Experimental results

| formula | piezoelectric coefficient d31 [pC/N], experimental |
|---|---|
| (Pb0.855Nd0.11)(Ti0.94Mn0.02In0.04)O3 (ceramic, perovskite, poled ceramic, 298 K) | -6.4 |
| (Ba0.80Pb0.08Ca0.12)TiO3 (ceramic) | -35 |
| Pb(Mg0.3333Nb0.6667)0.375Zr0.255Ti0.37O3 (ceramic, poled ceramic) | -198 |
| KNbO3 (orthorhombic) | 9.8 |
| (Pb0.855Nd0.11)(Ti0.94Mn0.02In0.04)O3 (ceramic, perovskite, poled, 298 K) | -6.4 |
| PbZr0.48Ti0.52O3 (film, magnitude only, sign not given; unipolar pulse poled at 100 V, morphotropic boundary composition) | 95 |
| AlN (P63mc, wurtzite, 298 K) | -2 |
| BaTiO3 (321 K) | -39 |
| Pb(Mg0.3333Nb0.6667)0.7Ti0.3O3 ([001] poled, domain engineered) | -800 |
| Ba0.917Ca0.083TiO3 (ceramic, poled ceramic, low signal, 298 K) | -58 |
| Pb0.7Ba0.3Nb2O6 (ceramic) | -36.7 |